Reported measurements

Researchers measured NaCl (at 500 nm) and found that its refractive index is 1.53.
When (NH4)2Fe(SO4)2(H2O)6 (at 589 nm, least principal value) is measured, the refractive index is 1.487.
When ZnS (at 10000 nm) is measured, the refractive index is 2.1983.
When Ca(IO3)2(H2O)6 (at 589 nm, orthorhombic, middle principal value) is measured, the refractive index is 1.644.
When MnAl2Si2O6(OH)4 (Ccce, at 589 nm, carpholite, least principal value) is measured, the refractive index is 1.62.
Researchers measured Bi12SiO20 (at 650 nm) and found that its refractive index is 2.55.
Researchers measured CaMn(CO3)2 (R-3, at 589 nm, kutnahorite, along c) and found that its refractive index is 1.54.
When PbSe (at 3875 nm) is measured, the refractive index is 4.98.
Researchers measured GaAs (at 850 nm) and found that its refractive index is 3.7.
When Cs2Cd(SO4)2(H2O)6 (at 656 nm, monoclinic, greatest principal value) is measured, the refractive index is 1.5038.
Researchers measured ZnSe (at 633 nm, 293 K) and found that its refractive index is 2.5902.
When As2O3 (at 589 nm, isotropic, octahedral form, made by sublimation) is measured, the refractive index is 1.755.
Researchers measured AgNO3 (at 589 nm, single value) and found that its refractive index is 1.74.
Researchers measured Fe2(SO4)2(OH)2(H2O)3 (at 589 nm, metahohmannite, middle principal value) and found that its refractive index is 1.718.
Researchers measured Ba2Al4Si6O20(H2O)8 (P21212, at 589 nm, edingtonite, greatest principal value) and found that its refractive index is 1.557.
Researchers measured Al6Si2O13 and found that its refractive index is 1.653.
Researchers measured Al6Si2O13 (at 589 nm, mullite, least principal value) and found that its refractive index is 1.642.
When CaNdAl3O7 (at 589 nm, melilite, in the basal plane) is measured, the refractive index is 1.757.
Researchers measured MgCl2(H2O)6 (C2/m, at 589 nm, bischofite, least principal value) and found that its refractive index is 1.498.
Researchers measured CdSe (at 10000 nm, hexagonal, point group 6mm, along c) and found that its refractive index is 2.4475.
Researchers measured Be3Al2Si6O18 (at 589 nm, beryl, lower of the two principal indices) and found that its refractive index is 1.57.
When TlBr (long-wavelength limit, n infinity) is measured, the refractive index is 2.302.
Researchers measured BaCu3(VO4)2(OH)2 (C2/c, at 589 nm, vesignieite, least principal value) and found that its refractive index is 2.053.
Researchers measured Al2O3 (R-3c, corundum, approximate, mean index) and found that its refractive index is 1.77.
When S (at 508 nm, α, orthorhombic, middle principal value) is measured, the refractive index is 2.0938.
Researchers measured Mg (film, at 491.6 nm) and found that its refractive index is 0.53.
When K3Li2Nb5O15 (tetragonal, along c, 293 K) is measured, the refractive index is 2.112.
When NaAlSi2O6 (C2/c, at 589 nm, jadeite, natural mineral with minor Ca, Mg, Fe, greatest principal value) is measured, the refractive index is 1.652.
When NaCl (Fm-3m, at 10000 nm, rocksalt) is measured, the refractive index is 1.495.
Researchers measured SrSO4 (at 589 nm, celestite, mean index) and found that its refractive index is 1.62.
When K2(UO2)2(PO4)2(H2O)6 (P4/nmm, at 589 nm, meta-ankoleite, average index) is measured, the refractive index is 1.58.
Researchers measured SiO2 (amorphous, film, visible light, thermally grown oxide) and found that its refractive index is 1.46.